Reported measurements

| composition | refractive index, measured |
|---|---|
| K2Ni(SO4)2(H2O)6 (at 656 nm, greatest principal value) | 1.5026 |
| LiTaO3 (R3c, at 600 nm, along c, 298 K) | 2.1878 |
| Hg2Br2 (in the basal plane) | 2.12 |
| CuCl (at 548 nm) | 1.991 |
| LiAlPO4F (P-1, at 589 nm, amblygonite, least principal value) | 1.59 |
| TiO2 (I41/amd, powder, anatase, filler pigment) | 2.55 |
| NaNO2 (at 589 nm, orthorhombic, least principal value) | 1.3455 |
| NaHIO3(OH)3(H2O) (at 1060 nm, along c, 298 K) | 1.644 |